Ca3(PO4)2 was studied experimentally, and its refractive index equals 1.6.
Ni (at 10000 nm, 300 K) was studied experimentally, and its refractive index equals 7.6.
Ca4Al6O12(SO4) (at 589 nm, yeelimite, cubic) was studied experimentally, and its refractive index equals 1.6.
Fe3Al2(SiO4)3 (Ia-3d, at 589 nm, almandine garnet, end-member value) was studied experimentally, and its refractive index equals 1.8.
CsAl(SO4)2(H2O)12 (at 656.3 nm, alum) was studied experimentally, and its refractive index equals 1.5.
As measured, Cr3Si (film, at 590.4 nm, polycrystalline film) is found to have a refractive index of 1.3.
As20Ge20S60 (amorphous, film, at 632.8 nm, before light exposure) was studied experimentally, and its refractive index equals 2.4.
As measured, Ca2Zr(SiO3)4 (at 589 nm, least principal value) is found to have a refractive index of 1.7.